Measured properties

When Ni3B (298 K) is measured, the resistivity is 21 μΩ cm.
Researchers measured Nb (polycrystal, 99.9% pure wire, vacuum annealed at 1000 C, 273 K) and found that its resistivity is 14.3 μΩ cm.
Researchers measured Co (293 K) and found that its resistivity is 6.99 μΩ cm.
Researchers measured Cu (film, 1 um thick film, 298 K) and found that its resistivity is 1.8 μΩ cm.
Researchers measured Ag0.497Pd0.503 (50 wt% Ag, 400 K) and found that its resistivity is 32.4 μΩ cm.
When K (bcc, 293 K) is measured, the resistivity is 6.86 μΩ cm.
When U (polycrystal, α, 99.86% pure, rolled strip annealed 8 h at 600 °C, 203 K) is measured, the resistivity is 22.5 μΩ cm.
When Pb (400 K) is measured, the resistivity is 29.6 μΩ cm.
When In (high purity, 298 K) is measured, the resistivity is 8.75 μΩ cm.
Researchers measured Cu0.787Ni0.213 (293 K) and found that its resistivity is 25.66 μΩ cm.
Researchers measured Cu0.7059Zn0.2941 (293 K) and found that its resistivity is 6.08 μΩ cm.
When Fe0.311Ni0.689 (273 K) is measured, the resistivity is 15.3 μΩ cm.
Researchers measured Cu (conductivity, 293 K) and found that its resistivity is 1.79 μΩ cm.
When ZrGe (298 K) is measured, the resistivity is 61.8 μΩ cm.
Researchers measured W0.901Re0.099 (powder-metallurgy alloy, composition converted from 10 wt% Re, 1200 K) and found that its resistivity is 43.3 μΩ cm.
When Au (1192 K) is measured, the resistivity is 11.4 μΩ cm.
When Nb (473 K) is measured, the resistivity is 23.3 μΩ cm.
Researchers measured La and found that its resistivity is 62.4 μΩ cm.
Researchers measured Sn (electrical conductivity) and found that its resistivity is 11 μΩ cm.
Researchers measured Pt0.744Ir0.252Ru0.004 and found that its resistivity is 33 μΩ cm.
When Zn (electrical conductivity, 293 K) is measured, the resistivity is 5.68 μΩ cm.
When Fe (ideal (phonon) part, residual resistivity subtracted, 295 K) is measured, the resistivity is 9.8 μΩ cm.
When Ru (P63/mmc, hcp, 293 K) is measured, the resistivity is 7.3 μΩ cm.
When Pb (Fm-3m, fcc, electrical conductivity, 300 K) is measured, the resistivity is 20.8 μΩ cm.